Measured properties

Measurements on Si ((111) face, n-type, not corrected for image-force lowering, with Au) yield a Schottky barrier for electrons of 0.8 eV.
By experiment, one obtains for GaAs (n-type, with TiN) a Schottky barrier for electrons of 0.83 eV.